Researchers measured NaNH2 (orthorhombic) and found that its melting point is 208 °C.
When GeO2 is measured, the melting point is 1100 °C.
When TlI (β, red, cubic) is measured, the melting point is 440 °C.
Researchers measured SiO2 (starting material quartz) and found that its melting point is 1720 °C.
When NiSb is measured, the melting point is 1150 °C.
Researchers measured CuS (hexagonal, incongruent) and found that its melting point is 507 °C.
Researchers measured Zn3Cu (incongruent) and found that its melting point is 594 °C.
Researchers measured Cu3(AsO4)2 and found that its melting point is 1100 °C.